- K4Fe(CN)6: formation enthalpy (lab-measured) -137.2 kcal/mol
- NiSi (298 K): formation enthalpy (lab-measured) -20.5 kcal/mol
- WO3: formation enthalpy (lab-measured) -199 kcal/mol
- Sm2(SO4)3 (298 K): formation enthalpy (lab-measured) -928.5 kcal/mol
- Ti3Al (298 K): formation enthalpy (lab-measured) -23.5 kcal/mol
- Co2C (orthorhombic, 298 K): formation enthalpy (lab-measured) 4 kcal/mol
- Ce3S4 (298 K): formation enthalpy (lab-measured) -397 kcal/mol
- AuIn (298.15 K): formation enthalpy (lab-measured) -10.8 kcal/mol
- MnSO4 (298 K): formation enthalpy (lab-measured) -254.18 kcal/mol
- Cr7C3 (P31c, hexagonal, 298 K): formation enthalpy (lab-measured) -45.5 kcal/mol
- Ni3C (298 K): formation enthalpy (lab-measured) 9.2 kcal/mol
- KH (298 K): formation enthalpy (lab-measured) -14.2 kcal/mol
- AlAs: formation enthalpy (lab-measured) -29 kcal/mol
- FeMgSi2O6 (hypersthene): formation enthalpy (lab-measured) -658.6 kcal/mol
- Mg(ClO4)2(H2O)4: formation enthalpy (lab-measured) -438.6 kcal/mol
- Ca5Si2O7(CO3)2 (tilleyite): formation enthalpy (lab-measured) -1522.8 kcal/mol
- MgCl2(H2O)6 (298 K): formation enthalpy (lab-measured) -596.4 kcal/mol
- MnCO3 (crystalline): formation enthalpy (lab-measured) -208.6 kcal/mol
- Al6Si2O13 (mullite, 298 K): formation enthalpy (lab-measured) -1629.8 kcal/mol
- Ag2S (orthorhombic, 298 K): formation enthalpy (lab-measured) -7.6 kcal/mol
- Mn2SiO4 (tephroite, 298 K): formation enthalpy (lab-measured) -413.5 kcal/mol
- CdCl2(NH3)4 (298 K): formation enthalpy (lab-measured) -195.4 kcal/mol
- GdH2: formation enthalpy (lab-measured) -47.59 kcal/mol
- Hg2I2 (298 K): formation enthalpy (lab-measured) -28.91 kcal/mol